Measured properties

- KNO3 (at 589 nm, least principal value): refractive index (experimental) 1.3346
- KAl3Si3O10(OH)2 (at 589 nm, muscovite, average for natural mineral, middle principal value): refractive index (experimental) 1.596